Reported measurements

Q: What saturation moment per atom has been measured for CsMn0.6Ni0.4F3?
A: 0.242 μB.

Q: What saturation moment per atom has been measured for ErAl2 (Fd-3m, MgCu2 type (C15), 0 K)?
A: 2.37 μB.

Task: give the experimental result for MnFe2O4 (Fd-3m, spinel).
Answer: saturation moment per atom 0.629 μB

Q: What saturation moment per atom has been measured for Mn2SnO4 (spinel)?
A: 0.05 μB.